Values from experiment

composition, source, defect level above the valence band [eV]
"Ge (acceptor, for vacancy-oxygen pair (A-center))", experimental, 0.32
"Ge (acceptor, ionisation energy, for Al)", experimental, 0.0104
"Ge (hole trap, dislocation-free, grown under hydrogen, for divacancy-hydrogen complex)", experimental, 0.072
"Si (acceptor, substitutional, doped from melt, for B)", experimental, 0.045